Values from experiment

## Bi2Se3 (film, 7.4e+19 carriers per cm³, n-type, layered platelet PLD film, 298 K)
Measured results
Seebeck coefficient: -75.8 μV/K

## RhSb3 (Im-3, 5e+18 carriers per cm³, skutterudite, p-type, 280 K)
Measured results
Seebeck coefficient: 95 μV/K

## Al68.5Pd22.9Re8.6 (icosahedral quasicrystal, 298 K)
Measured results
Seebeck coefficient: -10 μV/K

## Bi2S2.52Se0.29Cl0.19 (Pnma, polycrystal, 4.5e+19 carriers per cm³, orthorhombic, n-type, textured, SPS-sintered, >90% dense, measured perpendicular to pressing direction, 298 K)
Measured results
Seebeck coefficient: -103 μV/K

## Ti5O (1000 K)
Measured results
Seebeck coefficient: -10 μV/K

## Bi
Measured results
Seebeck coefficient: -79 μV/K

## Mg2Sn0.685Si0.3Sb0.015 (polycrystal, 2.2e+20 carriers per cm³, n-type, Sb-doped, hot-pressed)
Measured results
Seebeck coefficient: -132 μV/K

## V (older Pb reference scale, 150 K)
Measured results
Seebeck coefficient: 1.52 μV/K